Values from experiment

Mg (annealed, 298 K) | experimental | transverse speed of sound 3050 m/s
CoSb3 (skutterudite, 298 K) | experimental | transverse speed of sound 2790 m/s
Zn4Si2O7(OH)2(H2O) (hemimorphite, single observed shear mode, near a-b plane; along = direction cosines, along [-0.742,0.671,-0.001], 298 K) | experimental | transverse speed of sound 2390 m/s
Na | experimental | transverse speed of sound 1620 m/s
CdS (P63mc, wurtzite, piezoelectrically stiffened, thickness-shear mode, in the basal plane) | experimental | transverse speed of sound 1800 m/s
NaCN (Fm-3m, cubic, NaCl type (NaCN I), fast transverse mode, along [110], 413 K) | experimental | transverse speed of sound 2030 m/s
Li (83 K) | experimental | transverse speed of sound 2820 m/s
Mo (polycrystal, bcc) | experimental | transverse speed of sound 3500 m/s
Ag | experimental | transverse speed of sound 1690 m/s
Zn4Si2O7(OH)2(H2O) (hemimorphite, single observed shear mode, near b-c plane; along = direction cosines, along [-0.014,0.492,0.870], 298 K) | experimental | transverse speed of sound 3160 m/s
TeO2 (paratellurite, polarised [001], from elastic constants and density, along [100]) | experimental | transverse speed of sound 2100 m/s
Zn4Si2O7(OH)2(H2O) (hemimorphite, single observed shear mode, near b-c plane; along = direction cosines, along [-0.012,0.701,0.713], 298 K) | experimental | transverse speed of sound 3460 m/s
Al | experimental | transverse speed of sound 3140 m/s
Al (polycrystal, fcc) | experimental | transverse speed of sound 3110 m/s
Co (polycrystal, hcp) | experimental | transverse speed of sound 3040 m/s
Zn4Si2O7(OH)2(H2O) (hemimorphite, single observed shear mode, near a-c plane; along = direction cosines, along [0.159,-0.016,-0.987], 298 K) | experimental | transverse speed of sound 3360 m/s
Cu0.7Zn0.3 (brass, 298 K) | experimental | transverse speed of sound 2110 m/s